Values from experiment

[measured] CdTe (200 K): linear thermal expansion coefficient = 4.1 10⁻⁶/K
[measured] Au (mean, mostly over 0-100 C): linear thermal expansion coefficient = 14 10⁻⁶/K
[measured] BeAl2O4 (chrysoberyl, along a, 273 to 373 K): linear thermal expansion coefficient = 6 10⁻⁶/K
[measured] Rh (100 K): linear thermal expansion coefficient = 5 10⁻⁶/K
[measured] WC (hexagonal, 293 to 1273 K): linear thermal expansion coefficient = 3.8 10⁻⁶/K
[measured] Si3N4 (β, hexagonal, along c): linear thermal expansion coefficient = 3.4 10⁻⁶/K
[measured] CaO (ceramic, 293 to 773 K): linear thermal expansion coefficient = 11 10⁻⁶/K
[measured] Te (hexagonal, in the basal plane, 298 K): linear thermal expansion coefficient = 27 10⁻⁶/K
[measured] LiNbO3 (along a): linear thermal expansion coefficient = 21 10⁻⁶/K
[measured] SiC (ceramic, hot pressed, 293 to 373 K): linear thermal expansion coefficient = 3 10⁻⁶/K
[measured] Eu (Im-3m, bcc, 293 K): linear thermal expansion coefficient = 26 10⁻⁶/K
[measured] UO2 (1273 K): linear thermal expansion coefficient = 10 10⁻⁶/K
[measured] ZnS (polycrystal, CVD, multispectral grade): linear thermal expansion coefficient = 7.4 10⁻⁶/K
[measured] NiFe2O4 (Fd-3m, spinel, 298 K): linear thermal expansion coefficient = 7.5 10⁻⁶/K
[measured] Ca (Fm-3m, fcc, 293 to 373 K): linear thermal expansion coefficient = 23 10⁻⁶/K
[measured] Fe2SiO4 (fayalite, along c, 300 K): linear thermal expansion coefficient = 9.9 10⁻⁶/K